Reported measurements

- Pb(Zr0.53Ti0.47)O3 (film, effective thin-film e31,f; sputtered polycrystalline film on Si): piezoelectric coefficient e31 (experimental) -7.7 C/m²
- AlN (hexagonal, extracted by fitting measured SAW data): piezoelectric coefficient e31 (experimental) -1.06 C/m²
- (PbMg0.3333Nb0.6667O3)0.67(PbTiO3)0.33 (poled, small signal): piezoelectric coefficient e31 (experimental) -3.39 C/m²
- ZnS (hexagonal (6mm)): piezoelectric coefficient e31 (experimental) -0.014 C/m²
- Bi0.48Na0.44K0.04Ba0.04TiO3 (film): piezoelectric coefficient e31 (experimental) -2.2 C/m²
- ZnO (P63mc, wurtzite): piezoelectric coefficient e31 (experimental) -0.62 C/m²
- BaTiO3 (ceramic, tetragonal): piezoelectric coefficient e31 (experimental) -4.4 C/m²
- PbMg0.2233Nb0.4467Ti0.33O3 (poled, small signal, laboratory grade): piezoelectric coefficient e31 (experimental) -3.39 C/m²
- BaTiO3 (ceramic, poled, 298 K): piezoelectric coefficient e31 (experimental) -4.3 C/m²
- PbYb0.3Nb0.3Ti0.4O3 (film, perovskite, effective thin-film e31,f, (001) epitaxial film): piezoelectric coefficient e31 (experimental) -9 C/m²
- ZnO (P63mc, wurtzite): piezoelectric coefficient e31 (experimental) -0.573 C/m²
- ZnO (P63mc, film, wurtzite, effective e31,f, film clamped to substrate): piezoelectric coefficient e31 (experimental) -1 C/m²
- ZnO (P63mc, wurtzite): piezoelectric coefficient e31 (experimental) -0.57 C/m²
- BaTiO3 (ceramic, poled): piezoelectric coefficient e31 (experimental) -4.4 C/m²
- PbTiO3 (tetragonal): piezoelectric coefficient e31 (experimental) 2.1 C/m²
- BaTiO3: piezoelectric coefficient e31 (experimental) -4.4 C/m²
- (Pb0.855Nd0.11)(Ti0.94Mn0.02In0.04)O3 (ceramic, poled, derived from measured d and compliances, 298 K): piezoelectric coefficient e31 (experimental) 1.8 C/m²